Values from experiment

ErMo6S8 (Chevrel phase) | experimental | Néel temperature 0.15 K
Gd0.5Er0.5Cr0.8Mn0.2O3 (Cr sublattice ordering, canted antiferromagnet, 100 Oe) | experimental | Néel temperature 119.1 K
Er2O2SO4 (powder) | experimental | Néel temperature 1.55 K
Sr2FeWO6 | experimental | Néel temperature 40 K
NaMn2O4 (zigzag-chain Mn2O4 type (non-spinel), bulk magnetic transition, highly disordered AF order) | experimental | Néel temperature 39 K
CoNb3S6 | experimental | Néel temperature 25 K
ErAs (Fm-3m, rock-salt) | experimental | Néel temperature 4 K
Fe0.631Cd0.369Cl2 | experimental | Néel temperature 4 K
Fe (Fm-3m, γ (fcc), coherent precipitates in Cu matrix, approximate value) | experimental | Néel temperature 20 K
Dy0.6Lu0.4Ni2B2C (polycrystal, approximate value) | experimental | Néel temperature 6 K
Er (sinusoidal wave to paramagnetic) | experimental | Néel temperature 85 K
HgCr2S4 (Fd-3m, ferromagnetic to antiferromagnetic transition) | experimental | Néel temperature 25 K